In the laboratory, Mo2S3 shows a formation enthalpy of -407 kJ/mol.
According to lab measurements, Fe4N (γ') has a formation enthalpy of -10 kJ/mol.
According to lab measurements, AlOOH (boehmite, 298.15 K) has a formation enthalpy of -996 kJ/mol.
In the laboratory, Sb2S3 (orange, 298 K) shows a formation enthalpy of -147 kJ/mol.